Laboratory data

[lab-measured] Rb0.30MoO3 (blue bronze): unit cell = b = 7.55 Å, c = 10.094 Å
[lab-measured] Cu2Pb7(SO4)4(SiO4)2(OH)2 (wherryite): unit cell = b = 5.787 Å
[lab-measured] SbTeI (monoclinic): unit cell = a = 14.55 Å, b = 4.23 Å, c = 13.72 Å
[lab-measured] WO3 (triclinic): unit cell = c = 7.678 Å
[lab-measured] Ga (orthorhombic): unit cell = a = 4.519 Å, c = 7.659 Å
[lab-measured] HgBa2CaCu2O6 (P4/mmm, oxygen content 6+δ): unit cell = a = 3.853 Å, c = 12.637 Å
[lab-measured] (Cu0.5C0.5)Ba2Ca2Cu3O9 (P4/mmm): unit cell = a = 3.859 Å, c = 14.766 Å
[lab-measured] NpBr4 (monoclinic): unit cell = a = 10.89 Å, b = 8.74 Å, c = 7.05 Å
[lab-measured] BeF2 (C8 (quartz type)): unit cell = a = 4.73 Å, c = 5.19 Å
[lab-measured] PbO (P4/nmm, tetragonal): unit cell = a = 3.976 Å, c = 5.023 Å
[lab-measured] Cu2GeSe3 (tetragonal, 393 K): unit cell = a = 5.602 Å, c = 10.984 Å
[lab-measured] CoSO4 (α): unit cell = a = 5.198 Å, b = 7.871 Å, c = 6.522 Å
[lab-measured] EuPt4Ge12 (Im-3, filled skutterudite): unit cell = a = 8.643 Å
[lab-measured] Li2Ge7O15 (powder): unit cell = a = 7.36 Å, b = 16.76 Å, c = 9.69 Å
[lab-measured] MnPb8(Si2O7)3 (R-3c, barysilite): unit cell = a = 9.82 Å, c = 38.3 Å
[lab-measured] AgAl11O17 (P63/mmc, powder, beta-alumina, 573 K): unit cell = a = 5.603 Å, c = 22.549 Å
[lab-measured] La1.061Fe4B4 (rare-earth sublattice subcell of composite structure, 298 K): unit cell = c = 3.64 Å
[lab-measured] Gd(Rh0.85Ru0.15)4B4 (I41/acd, LuRu4B4 type): unit cell = a = 7.502 Å, c = 14.916 Å
[lab-measured] Nb2O5 (TT (monoclinic), 298 K): unit cell = a = 7.23 Å, b = 15.7 Å, c = 7.18 Å
[lab-measured] TiTc (Pm-3m, CsCl type, annealed at 700 °C): unit cell = a = 3.091 Å
[lab-measured] Be2C: unit cell = a = 4.34 Å
[lab-measured] Ti2O3 (R-3c, D5_1): unit cell = a = 5.139 Å, c = 13.659 Å
[lab-measured] CoMnGaO4 (Fd-3m, spinel): unit cell = a = 8.33 Å
[lab-measured] PbLu3Ta6Br15O6 (powder, cubic): unit cell = a = 14.374 Å